{"formula": "Gd (cubic)", "source": "experimental", "heat of fusion [kJ/mol]": 10}
{"formula": "Tl2Bi3", "source": "experimental", "heat of fusion [kJ/mol]": 34}
{"formula": "CaTiSiO5", "source": "experimental", "heat of fusion [kJ/mol]": 139}
{"formula": "Tl (β)", "source": "experimental", "heat of fusion [kJ/mol]": 4.3}
{"formula": "Hg (solid)", "source": "experimental", "heat of fusion [kJ/mol]": 2.3}
{"formula": "H2SeO4", "source": "experimental", "heat of fusion [kJ/mol]": 14}
{"formula": "LiOH (SnO type)", "source": "experimental", "heat of fusion [kJ/mol]": 21}
{"formula": "Cd (hexagonal)", "source": "experimental", "heat of fusion [kJ/mol]": 6.2}
{"formula": "RbO2", "source": "experimental", "heat of fusion [kJ/mol]": 21}
{"formula": "I2 (Cmce, A14 (orthorhombic))", "source": "experimental", "heat of fusion [kJ/mol]": 16}
{"formula": "Ca", "source": "experimental", "heat of fusion [kJ/mol]": 8.5}
{"formula": "PF5", "source": "experimental", "heat of fusion [kJ/mol]": 12}
{"formula": "CsF", "source": "experimental", "heat of fusion [kJ/mol]": 22}
{"formula": "TlBr", "source": "experimental", "heat of fusion [kJ/mol]": 16}
{"formula": "LiH", "source": "experimental", "heat of fusion [kJ/mol]": 22}
{"formula": "KF", "source": "experimental", "heat of fusion [kJ/mol]": 29}